Reported measurements

Q: What refractive index has been measured for CaAl2Si2O8 (at 589 nm, svyatoslavite, greatest principal value)?
A: 1.581.

Task: give the experimental result for Al2O3 (corundum, average over directions, visible light).
Answer: refractive index 1.76